Task: give the experimental result for TlCl (Pm-3m, CsCl structure, polaron mass, R point).
Answer: electron mass 0.56 m_e

Q: What electron mass has been measured for GaP (transverse)?
A: 0.25 m_e.

Q: What electron mass has been measured for KCl (Fm-3m, rock salt, band mass, not polaron mass)?
A: 0.43 m_e.

Q: What electron mass has been measured for InAs (4 K)?
A: 0.023 m_e.

Q: What electron mass has been measured for InSb (4 K)?
A: 0.0155 m_e.

Task: give the experimental result for In2O3 (Ia-3, bixbyite).
Answer: electron mass 0.3 m_e

Task: give the experimental result for CuBr (weighted average over directions).
Answer: electron mass 0.21 m_e

Q: What electron mass has been measured for CdTe (cubic)?
A: 0.09 m_e.

Task: give the experimental result for Bi2Te3 (R-3m, pocket principal axis m2).
Answer: electron mass 0.32 m_e

Task: give the experimental result for CdSe (in the basal plane).
Answer: electron mass 0.115 m_e

Q: What electron mass has been measured for SnO2 (film, 2.8e+20 carriers per cm³, F-doped, 1.04% F:Sn, optical mass, 298 K)?
A: 0.31 m_e.

Q: What electron mass has been measured for Hg0.69Cd0.31Te (1e+18 carriers per cm³, at Fermi level, degenerate n-type, 300 K)?
A: 0.037 m_e.

Q: What electron mass has been measured for Sn (α, from low-temperature measurements)?
A: 0.028 m_e.

Q: What electron mass has been measured for Ge (longitudinal, 4 K)?
A: 1.59 m_e.

Task: give the experimental result for PbSe (1e+19 carriers per cm³, density-of-states, per valley (4 valleys), n-type, 300 K).
Answer: electron mass 0.14 m_e

Q: What electron mass has been measured for InP (conduction band edge)?
A: 0.0777 m_e.

Task: give the experimental result for P (black phosphorus, cyclotron mass, field perpendicular to ac plane, 1.3-3.2 meV).
Answer: electron mass 0.291 m_e

Task: give the experimental result for InP (cubic).
Answer: electron mass 0.0793 m_e

Q: What electron mass has been measured for SiC (P63mc, 4H, along M-K)?
A: 0.31 m_e.

Q: What electron mass has been measured for Ge (Fd-3m, diamond, density-of-states, one valley, 300 K)?
A: 0.22 m_e.

Q: What electron mass has been measured for GaP (camel's back minimum along Δ, transverse)?
A: 0.25 m_e.

Task: give the experimental result for Te (at photon energy 73.4 meV, nonparabolic band, along c).
Answer: electron mass 0.085 m_e

Q: What electron mass has been measured for CdS (P63mc, wurtzite, density-of-states, 298 K)?
A: 0.2 m_e.

Task: give the experimental result for ZnS (wurtzite, density-of-states).
Answer: electron mass 0.28 m_e